formula, source, Curie-Weiss temperature [K]
EuZn2As2 (from ESR line intensity), experimental, 20